Measured properties

Researchers measured Ir4Ge5 (P-4c2, Ir4Ge5 type, tetragonal) and found that its unit cell is a = 5.64 Å, c = 18.24 Å.
When NaSmTiO4 (tetragonal) is measured, the unit cell is a = 3.77 Å, c = 12.59 Å.
When Cs2NaAlF6 (R-3m, 12L elpasolite, Cs2NaCrF6 type) is measured, the unit cell is a = 6.18 Å, c = 29.82 Å.
Researchers measured KAlSi2O6 (low-temperature leucite, 293 K) and found that its unit cell is c = 13.65 Å.
Researchers measured Ba(Ho0.5Pa0.5)O3 ((NH4)3FeF6 type ordered perovskite) and found that its unit cell is a = 8.73 Å.
Researchers measured CaWO4 (I41/a, scheelite) and found that its unit cell is a = 5.23 Å, c = 11.35 Å.
When Mg2Ga (hexagonal, close to Fe2P type) is measured, the unit cell is a = 7.86 Å, c = 6.96 Å.
Researchers measured Cu5Zn8 (I-43m, gamma-brass type (D8_2)) and found that its unit cell is a = 8.88 Å.
When Sr0.5Nd0.5CoO3 (powder, pseudocubic perovskite, doubled pseudocubic cell, nominal oxygen content) is measured, the unit cell is a = 7.61 Å.
When SmNiB4 (I4/mmm, 298 K) is measured, the unit cell is a = 7.63 Å, c = 8.6 Å.
Researchers measured Mo5Si3 (I4/mcm, D8m) and found that its unit cell is a = 9.59 Å, c = 4.87 Å.
Researchers measured Yb3Os4Ge13 (Pm-3n, Pr3Rh4Sn13 type) and found that its unit cell is a = 8.94 Å.
When CsPdRhF6 (Fd-3m, RbNiCrF6 type) is measured, the unit cell is a = 10.65 Å.
Researchers measured Ti (P63/mmc, α, hexagonal close-packed, 294 K) and found that its unit cell is a = 2.95 Å, c = 4.68 Å.
Researchers measured K3P7 (Fm-3m, plastic, cF40, 540 K) and found that its unit cell is a = 10.6 Å.
When LiF is measured, the unit cell is a = 4 Å.
Researchers measured TiN (Fm-3m, NaCl type, stoichiometric) and found that its unit cell is a = 4.24 Å.
Researchers measured Cu3AsSe4 (tetragonal, sphalerite-like) and found that its unit cell is a = 5.57 Å, c = 10.96 Å.
Researchers measured Pd3V (I4/mmm, D022) and found that its unit cell is a = 3.85 Å, c = 7.75 Å.
Researchers measured KNO3 (niter) and found that its unit cell is a = 5.43 Å, b = 9.19 Å, c = 6.46 Å.
Researchers measured Mo4O11 (monoclinic) and found that its unit cell is a = 24.54 Å, b = 5.44 Å, c = 6.7 Å.
Researchers measured CaAl2Si2O8(H2O)4 (gismondine) and found that its unit cell is c = 9.83 Å.
When AgInSe2 (I-42d, chalcopyrite, 298 K) is measured, the unit cell is a = 6.09 Å, c = 11.69 Å.
When ZrFe1.25Cr0.75 (powder, hexagonal Laves, ZrCr2 type) is measured, the unit cell is a = 4.98 Å, c = 8.16 Å.